According to lab measurements, Cu (approximate value) has a linear thermal expansion coefficient of 17.5 10⁻⁶/K.
According to lab measurements, SiC (ceramic, commercial dense grade Hexaloy SA, 293 to 973 K) has a linear thermal expansion coefficient of 4.02 10⁻⁶/K.
According to lab measurements, Er (along a, 298 K) has a linear thermal expansion coefficient of 7.9 10⁻⁶/K.
According to lab measurements, Ce2Mg3(NO3)12(H2O)24 (trigonal, along c, 300 K) has a linear thermal expansion coefficient of 99 10⁻⁶/K.
In the laboratory, Pt0.91W0.09 shows a linear thermal expansion coefficient of 9 10⁻⁶/K.
According to lab measurements, YAlO3 (Nd-doped laser crystal, along b) has a linear thermal expansion coefficient of 11.7 10⁻⁶/K.
According to lab measurements, NiAl (mean up to 800 C) has a linear thermal expansion coefficient of 14.8 10⁻⁶/K.
According to lab measurements, SiC (α, 500 K) has a linear thermal expansion coefficient of 4.2 10⁻⁶/K.
In the laboratory, Fe (γ, 1650 K) shows a linear thermal expansion coefficient of 23.3 10⁻⁶/K.
According to lab measurements, BaSmCo1.6Fe0.4O6 (double perovskite, oxygen-deficient (O6-delta), low-temperature range, 303 to 673 K) has a linear thermal expansion coefficient of 19 10⁻⁶/K.
According to lab measurements, ThGeO4 (I41/amd, β, zircon, along a, 293 to 1293 K) has a linear thermal expansion coefficient of 2.3 10⁻⁶/K.
According to lab measurements, Al2.25Si0.75O4.875 (mullite (3:2), 293 to 1273 K) has a linear thermal expansion coefficient of 4.5 10⁻⁶/K.
In the laboratory, BeAl2O4 (chrysoberyl, along a) shows a linear thermal expansion coefficient of 5.9 10⁻⁶/K.
According to lab measurements, Cu (hard-drawn conductor wire) has a linear thermal expansion coefficient of 17 10⁻⁶/K.
According to lab measurements, LiCl (293 K) has a linear thermal expansion coefficient of 43.8 10⁻⁶/K.
In the laboratory, SiO2 (amorphous, silica glass, mean linear coefficient, 273 to 1273 K) shows a linear thermal expansion coefficient of 0.5 10⁻⁶/K.
In the laboratory, Al2SiO4F2 (topaz, along c, 298 K) shows a linear thermal expansion coefficient of 5.6 10⁻⁶/K.
In the laboratory, Hf (mean over range, 293 to 1273 K) shows a linear thermal expansion coefficient of 5.5 10⁻⁶/K.
According to lab measurements, Be (P63/mmc, α, hcp, in the basal plane, 1073 K) has a linear thermal expansion coefficient of 22 10⁻⁶/K.
According to lab measurements, Pd (160 K) has a linear thermal expansion coefficient of 10 10⁻⁶/K.
In the laboratory, Mg (P63/mmc, hcp, along c, 373 to 473 K) shows a linear thermal expansion coefficient of 29.1 10⁻⁶/K.
In the laboratory, Si (300 K) shows a linear thermal expansion coefficient of 2.54 10⁻⁶/K.
In the laboratory, Mo (273 K) shows a linear thermal expansion coefficient of 5.09 10⁻⁶/K.
According to lab measurements, Mg (along c, 373 to 473 K) has a linear thermal expansion coefficient of 28.7 10⁻⁶/K.